Measured properties

Researchers measured GaN (deep level, semi-insulating Mn-doped ammonothermal crystal, for Mn) and found that its defect level above the valence band is 1.5 eV.